Values from experiment

Experiment gives FeSO4(H2O)7 (298 K) a standard entropy of 409.2 J/(mol K).

Experiments find that CaAl2SiO6 (pyroxene, 298 K) has a standard entropy of 144.8 J/(mol K).

Experiment gives Pd (fcc, 298 K) a standard entropy of 37.9 J/(mol K).

Experiment gives Ca3Al2O6 a standard entropy of 205.8 J/(mol K).

Experiment gives Fe2TiO4 (Fd-3m, spinel, 298 K) a standard entropy of 173.2 J/(mol K).

Experiments find that KIO4 (298 K) has a standard entropy of 176 J/(mol K).

Experiment gives CuAlO2 (298 K) a standard entropy of 67 J/(mol K).

Experiment gives Sb2O4 (cervantite, 298.15 K) a standard entropy of 126.9 J/(mol K).

Experiments find that Na3PO4 (tetragonal, 298 K) has a standard entropy of 174 J/(mol K).

Experiment gives MgO (fine-crystalline, 298 K) a standard entropy of 27.91 J/(mol K).

Experiments find that FeSO4(H2O)7 (P21/c, melanterite, 298.15 K) has a standard entropy of 409 J/(mol K).

Experiment gives LiCl (Fm-3m, NaCl type, 298 K) a standard entropy of 59.29 J/(mol K).

Experiments find that BaO (cubic) has a standard entropy of 70 J/(mol K).

Experiment gives S (monoclinic, 298 K) a standard entropy of 32.55 J/(mol K).

Experiment gives WO3 (298 K) a standard entropy of 75.73 J/(mol K).

Experiments find that Bi (R-3m, α-As type, 298 K) has a standard entropy of 56.735 J/(mol K).

Experiments find that Al2Si4O10(OH)2 (pyrophyllite, 298.15 K) has a standard entropy of 236.81 J/(mol K).

Experiments find that CoSn (298 K) has a standard entropy of 71.6 J/(mol K).

Experiments find that KIO3 (298 K) has a standard entropy of 151 J/(mol K).

Experiment gives SbI3 (trigonal) a standard entropy of 213 J/(mol K).

Experiment gives ZnO (P63mc, wurtzite) a standard entropy of 44 J/(mol K).

Experiments find that BaO (298 K) has a standard entropy of 70.45 J/(mol K).

Experiments find that Cr (298 K) has a standard entropy of 23.92 J/(mol K).

Experiment gives MgCO3 (298 K) a standard entropy of 65 J/(mol K).

Experiment gives MnAs (hexagonal, 298 K) a standard entropy of 60 J/(mol K).

Experiments find that W2C (β) has a standard entropy of 81.6 J/(mol K).

Experiments find that FeBr2 (hexagonal, 298 K) has a standard entropy of 140.6 J/(mol K).

Experiments find that HgI (tetragonal, 298 K) has a standard entropy of 120.6 J/(mol K).

Experiment gives CuGaO2 (298 K) a standard entropy of 83.3 J/(mol K).

Experiment gives MgCO3(H2O)5 (monoclinic) a standard entropy of 280 J/(mol K).

Experiment gives Gd(OH)3 (hexagonal, 298 K) a standard entropy of 126.63 J/(mol K).

Experiments find that CoF2 (298 K) has a standard entropy of 82 J/(mol K).